compound, source, hyperfine field [T]
"FeOOH (goethite, Fe3+ sextet, for Fe, 4.2 to 77 K)", experimental, 50.4
"LaFeO3 (powder, minor second phase in La-doped NiCuZn ferrite, x=0.10, for Fe, 298 K)", experimental, 52.67